Task: give the experimental result for Ag8SnSe6 (P4232, γ, absorption edge).
Answer: temperature slope of the gap -0.5 meV/K

Task: give the experimental result for PbTe (approximate, derived from conductivity, thermopower and thermal conductivity of p- and n-type samples, electrical and thermal transport, 400 to 500 K).
Answer: temperature slope of the gap 0.4 meV/K

Q: What temperature slope of the gap has been measured for PbSe (Fm-3m, NaCl type, 80 to 300 K)?
A: 0.45 meV/K.

Q: What temperature slope of the gap has been measured for Si (linear fit)?
A: -0.28 meV/K.

Q: What temperature slope of the gap has been measured for GaAs (direct gap)?
A: -0.39 meV/K.

Task: give the experimental result for SnS (indirect).
Answer: temperature slope of the gap -0.437 meV/K

Q: What temperature slope of the gap has been measured for KIO3 (from absorption edge, other linear region adjoining 180 C phase transition, optical absorption edge)?
A: -1.44 meV/K.

Q: What temperature slope of the gap has been measured for WO3 (absorption edge, c-polarized light, range spans several phases, optical absorption, along c, 273 to 973 K)?
A: -0.65 meV/K.

Task: give the experimental result for InP (300 K).
Answer: temperature slope of the gap -0.29 meV/K

Q: What temperature slope of the gap has been measured for GaAs (F-43m, zinc blende, 300 K)?
A: -0.45 meV/K.

Q: What temperature slope of the gap has been measured for CuInSe2 (tetragonal)?
A: -0.15 meV/K.

Q: What temperature slope of the gap has been measured for AlAs (indirect)?
A: -0.36 meV/K.

Task: give the experimental result for WO3 (absorption edge, a-polarized light, range spans several phases, optical absorption, along a, 273 to 973 K).
Answer: temperature slope of the gap -0.9 meV/K

Q: What temperature slope of the gap has been measured for CdS (P63mc, wurtzite, direct gap)?
A: -0.41 meV/K.

Task: give the experimental result for HgTlS2 (absorption edge shift).
Answer: temperature slope of the gap -0.246 meV/K

Task: give the experimental result for ZnSe (F-43m, zincblende).
Answer: temperature slope of the gap -0.4 meV/K